formula	cohesive energy (experimental) [eV per atom]
Ga (orthorhombic)	2.81
Hg (solid)	0.67
C (diamond)	7.36
ZnTe (printed per chemical bond, four bonds per atom pair)	2.28
InSb (atomisation enthalpy)	2.79
C (graphite)	7.5
VO (cubic, 0 K)	6.1555
Cr7C3 (trigonal, atomization energy from thermochemical data at 298 K, 298 K)	5.35
Th	5.93
BiI3	1.62
Tm (hexagonal)	2.42
Rh (sublimation enthalpy)	5.76
Co	4.46
V	5.3
Ir (standard enthalpy of sublimation)	6.874
Cr3C2 (orthorhombic, atomization energy from thermochemical data at 298 K, 298 K)	5.67
SrO (cubic, 0 K)	5.2008
Si (Fd-3m, diamond, 0 K)	4.64
Cr (sublimation energy)	4.12
Rb (Im-3m, bcc)	0.85
C (Fd-3m, diamond)	7
H2 (solid, heat of atomization at melting point)	2.25
Ta (sublimation heat at 300 K, 300 K)	8.1
Hf (α (hcp))	6.44
K (0 K)	0.941
Ag2O	2.92
Cd (hcp)	1.16
Xe (fcc)	0.17
Ta (sublimation energy)	8.089
Ge (four-coordinate structure)	3.9
Mn2O3 (rhombic, 0 K)	4.686
Y (P63/mmc, hcp)	4.37